## Yb3Zn17 (Im-3, powder, Ru3Be17 type)
Experimental results
unit cell: a = 14.29 Å

## HgBa2CuO4 (powder, 1201)
Experimental results
unit cell: a = 3.88 Å, c = 9.54 Å

## Al5Ru (decagonal quasicrystal, rounded period along tenfold axis, along c)
Experimental results
unit cell: c = 16 Å

## CaCr0.5Ta0.5O3 (monoclinic perovskite)
Experimental results
unit cell: a = 3.85 Å, b = 3.85 Å, c = 3.85 Å

## UB2 (hexagonal)
Experimental results
unit cell: a = 3.14 Å, c = 3.99 Å

## MnF3 (monoclinic)
Experimental results
unit cell: a = 8.9 Å, b = 5.04 Å, c = 13.45 Å

## YbFe2O4 (R-3m)
Experimental results
unit cell: a = 3.46 Å, c = 25.05 Å

## NaCN (Fm-3m, B1)
Experimental results
unit cell: a = 5.88 Å

## Mg (hP2, 298 K)
Experimental results
unit cell: a = 3.21 Å, c = 5.21 Å

## Dy(Co0.84Mo0.16)12 (I4/mmm, ThMn12 type)
Experimental results
unit cell: a = 8.41 Å, c = 4.71 Å

## Fe3O4 (Fd-3m, spinel, quenched from 1400 C in 0.001 atm O2)
Experimental results
unit cell: a = 8.4 Å

## Mn4N
Experimental results
unit cell: a = 3.87 Å